compound & method & refractive index \\
\hline
LiGaO2 (at 470 nm, greatest principal value) & experiment & 1.7852 \\
LiTaO3 (at 750 nm, along c) & experiment & 2.1634 \\
K4Pu(SO4)4(H2O)2 (at 589 nm, middle principal value) & experiment & 1.533 \\
Cu3(CO3)2(OH)2 (at 589 nm, azurite) & experiment & 1.76 \\
Cu(UO2)2(PO4)2(H2O)8 (at 589 nm, metatorbernite, along c) & experiment & 1.625 \\
CaSO4 (Cmcm, at 589 nm, anhydrite, middle principal value, 293 K) & experiment & 1.5757 \\
LiF & experiment & 1.39 \\
MgF2 (at 589 nm, tetragonal) & experiment & 1.38 \\
NaNO2 (at 1014 nm, along b) & experiment & 1.405 \\
ZnS (at 589.3 nm, birefringent uniaxial form, in the basal plane) & experiment & 2.356 \\
Mg3Al2(SiO4)3 (pyrope, natural gem variety (Cape ruby)) & experiment & 1.71 \\
Co3(AsO4)2(H2O)8 (at 589 nm, erythrite, greatest principal value) & experiment & 1.701 \\